Experimental results

As measured, AlAs (F-43m, zincblende) is found to have a density of 3.76 g/cm³.
As measured, Bi is found to have a density of 9.845 g/cm³.
WSi2 (tetragonal) was studied experimentally, and its density equals 9.857 g/cm³.
As measured, AgCN (298 K) is found to have a density of 3.94 g/cm³.
Be3Al2Si6O18 (beryl, synthetic, pink core and green rind, probably Cr and Mn doped) was studied experimentally, and its density equals 2.66 g/cm³.
PbF2 (Fm-3m, β, fluorite) was studied experimentally, and its density equals 7.77 g/cm³.
As measured, Na2SO4 (given as specific gravity) is found to have a density of 2.664 g/cm³.
As measured, Pd0.472Cu0.528 is found to have a density of 10.6 g/cm³.
As measured, U0.8Pu0.2O1.97 (theoretical density, 298 K) is found to have a density of 11.04 g/cm³.
Hf (P63/mmc, hcp) was studied experimentally, and its density equals 13.06 g/cm³.
As measured, Pb9Sb8S21 (semseyite, natural mineral, specific gravity) is found to have a density of 5.952 g/cm³.
Te (amorphous, 293 K) was studied experimentally, and its density equals 6 g/cm³.
As measured, CaAl2Si7O18(H2O)6 (heulandite) is found to have a density of 2.2 g/cm³.
ZnTiO3 was studied experimentally, and its density equals 5.16 g/cm³.
KInSnSe4 (γ, cubic, calculated from X-ray cell) was studied experimentally, and its density equals 4.476 g/cm³.
As measured, MnTiO3 (R-3, ilmenite) is found to have a density of 4.603 g/cm³.